When Al2O3 (ceramic, nominal 99.9% Al2O3, typical value, 73 to 298 K) is measured, the linear thermal expansion coefficient is 3.4 10⁻⁶/K.

When Al2O3 (ceramic, 99.9% alumina, 298 to 1073 K) is measured, the linear thermal expansion coefficient is 8 10⁻⁶/K.

Researchers measured Al (100 K) and found that its linear thermal expansion coefficient is 12.5 10⁻⁶/K.

Researchers measured Al6Si2O13 (mullite, approximate mean) and found that its linear thermal expansion coefficient is 5.4 10⁻⁶/K.

Researchers measured SiO2 (tridymite) and found that its linear thermal expansion coefficient is 21 10⁻⁶/K.

When BeAl2O4 (chrysoberyl, along bisector of acute angle of optic axes, 313 K) is measured, the linear thermal expansion coefficient is 5.16 10⁻⁶/K.

When HfC (298 to 885 K) is measured, the linear thermal expansion coefficient is 6.59 10⁻⁶/K.

Researchers measured Zr (293 K) and found that its linear thermal expansion coefficient is 5.85 10⁻⁶/K.

Researchers measured TlI (300 K) and found that its linear thermal expansion coefficient is 45 10⁻⁶/K.

Researchers measured MgAgSb and found that its linear thermal expansion coefficient is 20 10⁻⁶/K.

When ZnS (multispectral grade) is measured, the linear thermal expansion coefficient is 7.9 10⁻⁶/K.

When Be (wire) is measured, the linear thermal expansion coefficient is 11.6 10⁻⁶/K.